By experiment, one obtains for SiC (vapor-liquid-solid whiskers, typical manufacturer value) a Young's modulus of 580 GPa.
Measurements on Ni76P24 (amorphous, electrodeposited, 298 K) yield a Young's modulus of 100 GPa.
By experiment, one obtains for Ni (along [001], 298 K) a Young's modulus of 125 GPa.
By experiment, one obtains for CaF2 (Kodak Irtran 3) a Young's modulus of 99 GPa.
Measurements on Sm2O3 (cubic) yield a Young's modulus of 183 GPa.
By experiment, one obtains for NaBr (Fm-3m) a Young's modulus of 29 GPa.
Measurements on MgF2 yield a Young's modulus of 115 GPa.
Measurements on Si3N4 (ceramic, indicative value) yield a Young's modulus of 310 GPa.